Experimental results

PRhZr (Co2Si type) | measured | superconducting temperature 1.55 K